Reported measurements

Q: What bond length has been measured for Eu5Sn3S12 (Pmc21, shortest bond at Sn(3) site, for Sn-S)?
A: 2.407 Å.

Q: What bond length has been measured for CuH (P63mc, wurtzite, three basal bonds, for Cu-H)?
A: 1.765 Å.

Q: What bond length has been measured for Mg2SiO4 (mean over SiO4 tetrahedra, for Si-O)?
A: 1.634 Å.

Q: What bond length has been measured for RbGe2In0.5As3.5 (Ge(1)/In(1)-As(4), metal site half Ge half In, As site partly Ge, for Ge-As)?
A: 2.516 Å.

Q: What bond length has been measured for P5N5Cl10 (cyclic pentamer, for P-N)?
A: 1.52 Å.

Task: give the experimental result for NbS3 (short S-S pair, for S-S).
Answer: bond length 2.05 Å

Task: give the experimental result for FeSi2 (Cmce, β, average over 8 neighbours, for Fe-Si).
Answer: bond length 2.371 Å

Task: give the experimental result for Sb (R-3m, A7, intra-layer, for Sb-Sb).
Answer: bond length 2.908 Å

Task: give the experimental result for RbAlSi3O8 (feldspar, tetrahedron mean, site T2, for Si-O).
Answer: bond length 1.634 Å

Q: What bond length has been measured for CuCl2 (four short bonds of elongated octahedron, for Cu-Cl)?
A: 2.3 Å.

Q: What bond length has been measured for Mg0.33Fe0.67O (Fm-3m, NaCl type, for (Mg,Fe)-O)?
A: 2.14 Å.

Q: What bond length has been measured for ReP4 (Pbca, average of the six M-P bonds, for Re-P)?
A: 2.402 Å.

Task: give the experimental result for NaNO2 (Imm2, for N-O, 298 K).
Answer: bond length 1.24 Å

Q: What bond length has been measured for YBa2Cu3O6.64 (Pmmm, orthorhombic, Cu(2)-O(2) in-plane bond, for Cu-O)?
A: 1.928 Å.

Task: give the experimental result for Cs2NaInF6 (Fm-3m, K2NaCrF6 type, for Cs-F).
Answer: bond length 3.154 Å

Task: give the experimental result for MnS (α, NaCl type, for Mn-S).
Answer: bond length 2.61 Å